Values from experiment

## Ca14MgSb10.8Sn0.2 (powder, nominal composition)
Measured results
unit cell: a = 16.73 Å, c = 22.62 Å